Measurements on Fe (α and δ, single fit to α and δ regions, for Fe) yield a diffusion prefactor D0 of 1.2 cm²/s.
By experiment, one obtains for Si (substitutional Au, for Au) a diffusion prefactor D0 of 0.0028 cm²/s.